Values from experiment

In the laboratory, Au (single vacancy, quenched specimens) shows a vacancy formation energy of 0.97 eV.
In the laboratory, Cd shows a vacancy formation energy of 0.38 eV.
According to lab measurements, In has a vacancy formation energy of 0.45 eV.
In the laboratory, Cd (two-state trapping model, temperature-dependent trapped-state S parameter, 300 to 594 K) shows a vacancy formation energy of 0.57 eV.
According to lab measurements, CoSi2 (effective average over Co and Si sites, uncertainty 0.7 eV, assumes all vacancies quenched in) has a vacancy formation energy of 1.1 eV.
According to lab measurements, Cu (fcc, for Cu) has a vacancy formation energy of 1.28 eV.
In the laboratory, Cu (Fm-3m, fcc) shows a vacancy formation energy of 1.31 eV.
According to lab measurements, Al (Fm-3m, fcc) has a vacancy formation energy of 0.67 eV.
According to lab measurements, Zn (monovacancy, for Zn) has a vacancy formation energy of 0.54 eV.
According to lab measurements, Ar (solid) has a vacancy formation energy of 0.07589 eV.
According to lab measurements, In (monovacancy, trapping model analysis) has a vacancy formation energy of 0.59 eV.
In the laboratory, Ni shows a vacancy formation energy of 1.79 eV.
In the laboratory, Mg (hcp) shows a vacancy formation energy of 0.89 eV.
According to lab measurements, Pb (fcc) has a vacancy formation energy of 0.54 eV.
According to lab measurements, Cu (Fm-3m, fcc, for Cu) has a vacancy formation energy of 1.28 eV.
According to lab measurements, Ag (fcc) has a vacancy formation energy of 0.99 eV.